Values from experiment

- Fe2SiO4 (Pnma, olivine, mean over M1 and M2 octahedra, for Fe-O, 297 K): bond length (measured) 2.172 Å